{"formula": "FeS2 (pyrite)", "source": "experimental", "density [kg/m³]": 5010}
{"formula": "Fe (polycrystal, commercial purity)", "source": "experimental", "density [kg/m³]": 7887}